Laboratory data

formula	Néel temperature (measured) [K]
Fe(N2H5)2(SO4)2 (3D ordering of antiferromagnetic chain compound)	6
CuFeS2 (I-42d, chalcopyrite)	825
NiCl2(H2O)6	5.34
Gd2O2SO4 (powder)	4.2